Reported measurements

Q: What static permittivity has been measured for CaTiO3 (ceramic, at 2 GHz)?
A: 170.

Q: What static permittivity has been measured for BaTiO3 (ceramic, at 1 MHz, 253 K)?
A: 980.

Task: give the experimental result for TeO2 (paratellurite, neither constant stress nor constant strain, along c).
Answer: static permittivity 24.9

Task: give the experimental result for Al2O3 (R-3c, ceramic, α, 99.5% pure, 3.87 g/cm3, at 1 MHz, 298 K).
Answer: static permittivity 9.7

Q: What static permittivity has been measured for Ca0.8Sr0.2TiO3 (ceramic, perovskite, at microwave frequency)?
A: 167.

Q: What static permittivity has been measured for Bi2ZnB2O7 (Pba2, orthorhombic, component eps33, constant stress, 298 K)?
A: 18.3.

Task: give the experimental result for ZnO (P63mc, wurtzite).
Answer: static permittivity 8.65

Task: give the experimental result for YAlO3 (Pnma, orthorhombic, at 1 MHz).
Answer: static permittivity 16